Reported measurements

ZnO (film, 8.9e+18 carriers per cm³, p-type, Li-N codoped, PLD on sapphire, Hall) by measurement -> hole mobility 0.75 cm²/(V s)
CuInSe2 (maximum value) by measurement -> hole mobility 20 cm²/(V s)
In0.05Ga0.95N (film, 2.5e+17 carriers per cm³, p-type, Mg-doped (10% Mg in target), sputtered at 400 C, Hall, 298 K) by measurement -> hole mobility 45 cm²/(V s)
GaAs (film, 4.8e+15 carriers per cm³, p-type, Ge-doped, strongly compensated, MBE at 610 C, Hall, 300 K) by measurement -> hole mobility 319 cm²/(V s)
CdTe (lightly doped, 300 K) by measurement -> hole mobility 65 cm²/(V s)
C (Fd-3m, diamond, p-type, Hall, 298 K) by measurement -> hole mobility 1600 cm²/(V s)
GaAs (F-43m, 1e+17 carriers per cm³, zincblende, 300 K) by measurement -> hole mobility 320 cm²/(V s)
Te (trigonal, 300 K) by measurement -> hole mobility 1200 cm²/(V s)
CsSnI3 (Hall) by measurement -> hole mobility 585 cm²/(V s)
GaP (intrinsic, nominal value, 298 K) by measurement -> hole mobility 150 cm²/(V s)
GaN (293 K) by measurement -> hole mobility 13 cm²/(V s)
WSe2 (1e+17 carriers per cm³, p-type, as-grown) by measurement -> hole mobility 200 cm²/(V s)